Measured properties

composition & method & bond length [Å] \\
\hline
Cr5O12 (Pbcn, Cr(VI)-O(2) bond, for Cr-O) & experiment & 1.81 \\